Values from experiment

compound & method & density [g/cm³] \\
\hline
SiO2 (beta quartz) & experiment & 2.53 \\
Ag15Pb18Sb47S96 (andorite IV) & experiment & 5.4 \\
Cu (oxygen-free copper, 99% Cu) & experiment & 8.91 \\
Nb3Si (P42/n, Ti3P type) & experiment & 7.53 \\
Al2SiO4F2 (topaz) & experiment & 3.56 \\
Lu2SiO5 (doped with 0.22% Ce) & experiment & 7.4 \\
Al2Si2O5(OH)4 (kaolinite, approximate, natural mineral) & experiment & 2.6 \\
Mn (293 K) & experiment & 7.49 \\